Values from experiment

In the laboratory, CrVF5 shows a Curie-Weiss temperature of -95 K.
In the laboratory, ZnMn2Se4 (Fd-3m, spinel) shows a Curie-Weiss temperature of -560 K.
According to lab measurements, ErAs has a Curie-Weiss temperature of -1.5 K.
In the laboratory, CeCuGa3 (I4mm, polycrystal, BaNiSn3 type, modified Curie-Weiss fit above 100 K) shows a Curie-Weiss temperature of -18 K.
According to lab measurements, K2WBr6 has a Curie-Weiss temperature of -200 K.
In the laboratory, Gd (α, along c) shows a Curie-Weiss temperature of 317 K.
According to lab measurements, CsMg0.99Co0.01Cl3 (fit below 160 K, along c) has a Curie-Weiss temperature of 0 K.
In the laboratory, LaNi4B (modified Curie-Weiss fit) shows a Curie-Weiss temperature of -14 K.
In the laboratory, Dy2RhSi3 (AlB2-derived hexagonal) shows a Curie-Weiss temperature of -7 K.
In the laboratory, HoZnSi (P6/mmm, AlB2 type) shows a Curie-Weiss temperature of 50 K.
In the laboratory, PdPtF6 (R-3, LiSbF6 type) shows a Curie-Weiss temperature of 22 K.
In the laboratory, LiV2O4 (spinel, fit with temperature-independent term) shows a Curie-Weiss temperature of -63 K.